Measured properties

Measurements on GaP (F-43m, zinc blende, LO, 298 K) yield a highest zone-centre phonon of 12 THz.